Measured properties

According to lab measurements, Si (G12, shear between [100] and [010], along [100]) has a shear modulus of 80 GPa.
According to lab measurements, (BiS)1.2(TiS2)2 (polycrystal, G1, interlayer shear, from VT1 and density, textured polycrystal, in the basal plane) has a shear modulus of 8.3 GPa.
In the laboratory, Cu0.71Zn0.29 (70/30 brass, 293 K) shows a shear modulus of 41 GPa.
According to lab measurements, Y2O3 (ceramic, extrapolated to zero porosity, 298 K) has a shear modulus of 70 GPa.